Experimental results

As measured, Si3N4 (amorphous, film, sputtered) is found to have a static permittivity of 7.6.

As measured, Ta2O5 (capacitor dielectric) is found to have a static permittivity of 25.